Measured properties

Q: What density has been measured for Au0.144Ag0.856?
A: 11.76 g/cm³.

Q: What density has been measured for AgSbTe2 (Pm-3m, powder, theoretical density from diffraction cell, 295 K)?
A: 7.168 g/cm³.

Task: give the experimental result for Gd3B3N6 (rhombohedral, X-ray density).
Answer: density 7.06 g/cm³

Task: give the experimental result for As2S3 (P21/c, orpiment).
Answer: density 3.5 g/cm³

Task: give the experimental result for KBr (Fm-3m).
Answer: density 2.749 g/cm³

Q: What density has been measured for AlB12 (ceramic)?
A: 2.58 g/cm³.

Task: give the experimental result for LaSi2 (orthorhombic, labelled 800 C).
Answer: density 5.166 g/cm³

Q: What density has been measured for FeO(OH) (lepidocrocite)?
A: 4 g/cm³.